Experimental results

## Mg5(CO3)4(OH)2(H2O)4 (hydromagnesite)
Measured results
unit cell: a = 10.105 Å, b = 8.954 Å, c = 8.378 Å

## Ni3Sn4 (D7a, monoclinic)
Measured results
unit cell: a = 12.2 Å, b = 4.06 Å, c = 5.22 Å

## Tl2CrF5(H2O) (J1_1 type)
Measured results
unit cell: a = 8.43 Å

## LiNbO3
Measured results
unit cell: a = 5.148 Å

## (NH4)2BaFe(NO2)6 (cubic)
Measured results
unit cell: a = 10.5 Å

## Cs2NaErBr6 (Fm-3m, elpasolite (cubic K2NaAlF6 type))
Measured results
unit cell: a = 11.279 Å

## Ca5(PO4)3Cl (P63/m, hexagonal, lightly Mn- or Ce-doped)
Measured results
unit cell: a = 9.635 Å, c = 6.762 Å

## NiAl3 (D0_20)
Measured results
unit cell: a = 6.598 Å, b = 7.352 Å, c = 4.802 Å

## MgSeO3(H2O)6 (Mg(H2O)6SO3 type)
Measured results
unit cell: a = 8.96 Å, c = 8.91 Å

## Bi(PO3)3 (monoclinic, P21/a setting)
Measured results
unit cell: a = 13.732 Å, b = 6.933 Å, c = 7.152 Å

## MoFe0.28Al2.72 (I4/mmm, TiAl3 type)
Measured results
unit cell: a = 3.767 Å, c = 8.433 Å

## Ba8Pt4Yb3O17.5 (Pm-3m)
Measured results
unit cell: a = 8.315 Å

## AlB12 (β)
Measured results
unit cell: b = 12.631 Å, c = 10.161 Å

## RbAlSi3O8 (Rb-feldspar)
Measured results
unit cell: a = 8.82 Å, b = 12.992 Å, c = 7.161 Å

## Rh2As (β, Co2P type (C23))
Measured results
unit cell: a = 5.89 Å

## RhSi (B31)
Measured results
unit cell: c = 6.36 Å

## Ti9Zn2Ru18B8 (P4/mbm, 298 K)
Measured results
unit cell: a = 17.552 Å, c = 2.97 Å

## CaAl2Si2O8(H2O)4 (gismondine)
Measured results
unit cell: b = 10.594 Å

## Si3N4 (P63/m, ceramic, β, hot-pressed with Y2O3 additive)
Measured results
unit cell: a = 7.605 Å, c = 2.908 Å

## CaCN2 (R-3m, F5_1 type)
Measured results
unit cell: a = 3.68 Å, c = 14.88 Å

## AmOCl (P4/nmm, PbFCl type)
Measured results
unit cell: a = 4 Å, c = 6.78 Å

## LiFe(PO4)(OH) (tavorite)
Measured results
unit cell: a = 5.34 Å, b = 7.283 Å, c = 5.11 Å

## MgFe4(SO4)6(OH)2(H2O)20 (magnesiocopiapite)
Measured results
unit cell: a = 7.34 Å

## CuBi2O4 (P4/ncc, powder, kusachiite)
Measured results
unit cell: a = 8.567 Å, c = 5.791 Å

## K2Ca2Mg(SO4)4(H2O)2 (polyhalite)
Measured results
unit cell: a = 6.96 Å, b = 6.97 Å, c = 8.97 Å

## Fe (γ (fcc), 1223 K)
Measured results
unit cell: a = 3.656 Å

## Ga6SnTe10 (rhombohedral)
Measured results
unit cell: c = 17.689 Å

## (SiO2)3H2O (silhydrite)
Measured results
unit cell: a = 14.519 Å, b = 18.8 Å, c = 15.938 Å

## Sr(Mg0.33Ta0.67)O3 (hexagonal ordered Ba(Sr0.33Ta0.67)O3 type)
Measured results
unit cell: a = 5.652 Å, c = 6.951 Å

## Ni6MnO8 (Fm-3m, powder, cubic)
Measured results
unit cell: a = 8.306 Å

## LaSbTe3 (R-3m, Bi2Te2S type)
Measured results
unit cell: c = 30.4 Å

## Bi2MoO6 (high-temperature, tetragonal, La2MoO6 type)
Measured results
unit cell: a = 3.95 Å, c = 17.21 Å